compound & method & unit cell \\
\hline
VI2 (P-3m1, CdI2 type) & experiment & a = 4.058 Å, c = 6.753 Å \\
Bi4Ge3O12 (I-43d, eulytite, 293 K) & experiment & a = 10.524 Å \\
Fe2P (C22) & experiment & a = 5.85 Å, c = 3.45 Å \\
MnS (P63mc, wurtzite) & experiment & a = 3.98 Å, c = 6.43 Å \\